In the laboratory, W (high-purity, 300 K) shows a thermal conductivity of 1.74 W/(cm K).